Reported measurements

[experimental] MoB: density = 8.3 g/cm³
[experimental] Al2O3 (ceramic, corundum, medical-grade, 99.9% alumina, 2.5 um grains): density = 3.98 g/cm³
[experimental] Fe (bcc, marked variable, 298 K): density = 7.86 g/cm³
[experimental] Hg2NOH (powder): density = 8.52 g/cm³
[experimental] Sr2PdO3 (Immm, powder, X-ray density): density = 6.06 g/cm³
[experimental] Pb (initial density of shock-compression sample): density = 11.34 g/cm³
[experimental] HAl(UO2)4(AsO4)4(H2O)40 (arsenuranospathite, X-ray density): density = 2.54 g/cm³
[experimental] KH2PO4 (293 K): density = 2.34 g/cm³
[experimental] MnSn(OH)6 (wickmanite): density = 3.89 g/cm³
[experimental] PbCl2 (Pnma, cotunnite): density = 5.8 g/cm³
[experimental] Na7.69Ag0.31Ge4Se10 (monoclinic, X-ray density): density = 3.888 g/cm³
[experimental] SiO2 (tridymite, printed as specific gravity): density = 2.28 g/cm³
[experimental] KI (Tl-doped): density = 3.13 g/cm³
[experimental] AsS (realgar, printed as specific gravity of mineral): density = 3.6 g/cm³
[experimental] Al (given as specific gravity, 298 K): density = 2.7 g/cm³
[experimental] Ce (fcc, 293 K): density = 6.747 g/cm³